Reported measurements

formula, source, electron–phonon coupling constant
"C8K (mu* = 0.1 assumed, McMillan)", measured, 0.3
Nb (tunnelling), measured, 0.98
"Bi2Sr2CaCu2O8 (approximate value, tunnelling)", measured, 3.5
V (tunnelling), measured, 0.83
In (tunnelling), measured, 0.81
"Nb (empirical, from tunnelling and Tc data)", measured, 0.97
Sn, measured, 0.7
"SN (polymeric (SN)x, from superconducting Tc and Debye temperature, McMillan)", measured, 0.31
"Pt (empirical, from tunnelling, Tc and specific heat)", measured, 0.6
Pb0.75Bi0.25 (amorphous), measured, 2.8
Ta (tunnelling), measured, 0.68
In0.73Tl0.27 (tunnelling), measured, 0.93
"Mg (film, tunnelling)", measured, 0.29
"NbC (Fm-3m, NaCl type, derived from measured Tc and Debye temperature, McMillan)", measured, 0.7
Ti (McMillan), measured, 0.38
Al, measured, 0.43
"In (face-centered tetragonal, tunnelling)", measured, 0.81
Pb (tunnelling), measured, 1.6
"Ru (from Tc and Debye temperature, mu* = 0.13, McMillan)", measured, 0.38
Nb, measured, 1.2
"ThPt4Ge12 (polycrystal, filled skutterudite, McMillan)", measured, 0.66
Zn, measured, 0.37